Values from experiment

When BiBr3 (298 K) is measured, the standard entropy is 195 J/(mol K).
When CrCl3 (298.15 K) is measured, the standard entropy is 123 J/(mol K).
Researchers measured KIO3 (P21/m, monoclinic, 298 K) and found that its standard entropy is 151 J/(mol K).
When LiBO2 (monoclinic) is measured, the standard entropy is 52 J/(mol K).
When Sc (hexagonal) is measured, the standard entropy is 35 J/(mol K).
Researchers measured B (crystalline, 298.15 K) and found that its standard entropy is 5.9 J/(mol K).
When TeI (α, 298.15 K) is measured, the standard entropy is 119 J/(mol K).
When InCl (α, 298 K) is measured, the standard entropy is 95 J/(mol K).
Researchers measured KNO3 (Pnma, α, orthorhombic, G0_2, 298 K) and found that its standard entropy is 133 J/(mol K).
When Sn (I41/amd, white, 298 K) is measured, the standard entropy is 52 J/(mol K).
Researchers measured K2S4 (orthorhombic) and found that its standard entropy is 210 J/(mol K).
When GeSe2 (298 K) is measured, the standard entropy is 113 J/(mol K).
When OsS2 (cubic, 298 K) is measured, the standard entropy is 55 J/(mol K).
Researchers measured GaSe (298.15 K) and found that its standard entropy is 70 J/(mol K).
When Ge (Fd-3m, diamond, 298 K) is measured, the standard entropy is 31 J/(mol K).
Researchers measured FeO (298.15 K) and found that its standard entropy is 60 J/(mol K).
Researchers measured CaSO4(H2O)0.5 (β, microcrystalline) and found that its standard entropy is 134 J/(mol K).
When Na2Al2Si3O10(H2O)2 (natrolite, 298 K) is measured, the standard entropy is 360 J/(mol K).
Researchers measured NiCl2 (298 K) and found that its standard entropy is 98 J/(mol K).
Researchers measured Cd (γ) and found that its standard entropy is 52 J/(mol K).
Researchers measured InCl (298 K) and found that its standard entropy is 100 J/(mol K).
When PbSe (298.15 K) is measured, the standard entropy is 105 J/(mol K).
When FeAs (westerveldite, 298.15 K) is measured, the standard entropy is 62 J/(mol K).
Researchers measured Ga (298 K) and found that its standard entropy is 41 J/(mol K).
When CaAl2Si2O8 (P-1, anorthite, 298 K) is measured, the standard entropy is 202 J/(mol K).
Researchers measured CaMg(CO3)2 (hexagonal) and found that its standard entropy is 155 J/(mol K).
When Sb2Se3 (Pnma, 298 K) is measured, the standard entropy is 212 J/(mol K).
When TeCl4 (298.15 K) is measured, the standard entropy is 202 J/(mol K).
Researchers measured PuO2 (298.15 K) and found that its standard entropy is 66 J/(mol K).
When V2O3 (R-3c, corundum, 298.15 K) is measured, the standard entropy is 98 J/(mol K).
When MnO2 (298 K) is measured, the standard entropy is 53 J/(mol K).
When Pd (298 K) is measured, the standard entropy is 38 J/(mol K).